formula	refractive index (measured)
GaAs (F-43m, at 870 nm, zinc blende, close to the bandgap wavelength)	3.6
Ca2Al2.58Fe0.42Si3O12(OH) (at 589 nm, epidote, least principal value)	1.72